Laboratory data

## Ba8Au5.3Ge40.7 (Pm-3n, type I clathrate, p-type)
Measured results
thermal conductivity: 1 W/(m K)

## Mo (293 K)
Measured results
thermal conductivity: 146 W/(m K)

## Cu6Sn5 (P63/mmc, NiAs type)
Measured results
thermal conductivity: 34.1 W/(m K)

## GdAlO3 (ceramic, 673 K)
Measured results
thermal conductivity: 6.58 W/(m K)

## Al2O3 (ceramic, 1773 K)
Measured results
thermal conductivity: 6 W/(m K)

## Ge30P16Te8 (298 K)
Measured results
thermal conductivity: 0.9 W/(m K)

## Re (100 K)
Measured results
thermal conductivity: 58.9 W/(m K)

## KAlSi3O8 (P-1, microcline)
Measured results
thermal conductivity: 2.47 W/(m K)

## Re (polycrystal, 100 K)
Measured results
thermal conductivity: 60 W/(m K)

## Sb2Te3 (film, 250 nm thick, molecular beam epitaxy)
Measured results
thermal conductivity: 0.42 W/(m K)

## Sn (I41/amd, β, in the basal plane, 298 K)
Measured results
thermal conductivity: 74 W/(m K)

## U (α, 873 K)
Measured results
thermal conductivity: 38 W/(m K)

## Be (P63/mmc, hcp, 298 K)
Measured results
thermal conductivity: 200 W/(m K)

## La2Zr2O7 (ceramic, pyrochlore, approximate value, 873 K)
Measured results
thermal conductivity: 1.65 W/(m K)

## U (polycrystal, 873 K)
Measured results
thermal conductivity: 40.2 W/(m K)

## Mg2Al4Si5O18 (ceramic, cordierite, density 2.3 g/cm3, not fully dense, 573 K)
Measured results
thermal conductivity: 2.59 W/(m K)

## SiO2 (amorphous, 573 K)
Measured results
thermal conductivity: 1.72 W/(m K)

## AlN (ceramic, microwave sintered 2000 °C, 3 wt% Y2O3 sintering aid, not fully dense)
Measured results
thermal conductivity: 131 W/(m K)

## Hf (contains 2 at% Zr, 723 K)
Measured results
thermal conductivity: 20.52 W/(m K)

## KCl (lattice part, extrapolated to the melting point)
Measured results
thermal conductivity: 1.2 W/(m K)

## ThO2 (ceramic, rough guide value, 373 K)
Measured results
thermal conductivity: 10 W/(m K)

## Pd (293 K)
Measured results
thermal conductivity: 68.2 W/(m K)

## Cu (273 K)
Measured results
thermal conductivity: 418 W/(m K)

## Al2O3 (ceramic, 99.5 wt% Al2O3 sintered ceramic)
Measured results
thermal conductivity: 37 W/(m K)

## Cr1.3Mo6S8 (P-1, Chevrel phase, lattice part, 973 K)
Measured results
thermal conductivity: 0.2 W/(m K)

## Ge (Fd-3m, 500 K)
Measured results
thermal conductivity: 33.8 W/(m K)

## UN (average over the temperature range, 473 to 1273 K)
Measured results
thermal conductivity: 21 W/(m K)

## Na (150 K)
Measured results
thermal conductivity: 140 W/(m K)

## LiH (polycrystal, pressed sample, 95% pure, in hydrogen, 623 K)
Measured results
thermal conductivity: 4.9 W/(m K)

## Mg7Si8O22(OH)2 (polycrystal, anthophyllite, mineral aggregate, average over orientations, 298 K)
Measured results
thermal conductivity: 3.96 W/(m K)

## Mo (highest-purity specimen, 1200 K)
Measured results
thermal conductivity: 105 W/(m K)

## Ti (high-purity grade, 573 K)
Measured results
thermal conductivity: 18.55 W/(m K)